Measured properties

By experiment, one obtains for GaAs (Cr-doped semi-insulating, microwave substrate) a static permittivity of 13. By experiment, one obtains for CdTe (300 K) a static permittivity of 10.4. Measurements on Pb0.94Sr0.06(Ti0.47Zr0.53)O3 (ceramic, along poling axis, clamped (constant strain), along c) yield a static permittivity of 635. By experiment, one obtains for MgAl2O4 a static permittivity of 8.6. Measurements on BaV2O6 (ceramic, microwave frequency) yield a static permittivity of 11.2. Measurements on SnTe3O8 (ceramic, at 4 GHz) yield a static permittivity of 32. Measurements on Ta2O5 (film, thin film, approximate) yield a static permittivity of 25. Measurements on Ba2Sr3Ta4O15 (ceramic, at 5 GHz) yield a static permittivity of 33.7.